Forbidden gap
- lutetium mononitride: 1.6 eV
- BaMg3SiN4: 4.0 eV